Measured properties

As measured, Ni2SiO4 (Pnma, olivine, to spinel (gamma), 1273 K) is found to have a transition pressure of 32 kbar. As measured, TlI (orthorhombic, to cubic CsCl structure) is found to have a transition pressure of 4.7 kbar. As measured, GaAs (F-43m, powder, zincblende, to orthorhombic structure, on loading, 301 K) is found to have a transition pressure of 180 kbar. GaP (to tetragonal GaP II, probably disordered beta-Sn type, on loading, 301 K) was studied experimentally, and its transition pressure equals 215 kbar. TeO2 (paratellurite, shear instability, between tetragonal and orthorhombic structures, 298 K) was studied experimentally, and its transition pressure equals 9 kbar. NiF2 (ferroelastic or co-elastic transition) was studied experimentally, and its transition pressure equals 18.3 kbar. P (yellow, to black phosphorus, static, 473 K) was studied experimentally, and its transition pressure equals 12 kbar. ZnO (P63mc, wurtzite, to NaCl type, 293 K) was studied experimentally, and its transition pressure equals 110 kbar. RbBr (Fm-3m, B1 (NaCl type), to B2 (CsCl type), 296 K) was studied experimentally, and its transition pressure equals 4.5 kbar. ZnSe (to metallic phase, increasing pressure) was studied experimentally, and its transition pressure equals 137 kbar. NiSO4 (VII, to NiSO4 VIII, read from phase diagram, 933 K) was studied experimentally, and its transition pressure equals 108 kbar. As measured, Se (trigonal, to a metallic form) is found to have a transition pressure of 140 kbar. As measured, PbS (approximate, onset of sharp resistance rise) is found to have a transition pressure of 23 kbar. ZnSiO3 (clinopyroxene, to ilmenite structure, 1273 K) was studied experimentally, and its transition pressure equals 111 kbar. As measured, CaO (Fm-3m, B1, to CsCl structure (B2), 298 K) is found to have a transition pressure of 600 kbar. As measured, H2O (ice VI, to ice VII, 354.75 K) is found to have a transition pressure of 22 kbar.